Experimental results

Researchers measured Al2O3 (R-3c, corundum, mean over 32-212 F, 273 to 373 K) and found that its heat capacity is 84.5 J/(mol K). When (NH4)2HPO4 (P21/c, monoclinic, 298 K) is measured, the heat capacity is 182 J/(mol K). Researchers measured Pt (mean over the range, 273 to 373 K) and found that its heat capacity is 25.4 J/(mol K). When ZrCl4 (298 K) is measured, the heat capacity is 119.8 J/(mol K).